Laboratory data

SiO2 (amorphous, fused silica) by measurement -> transverse speed of sound 3700 m/s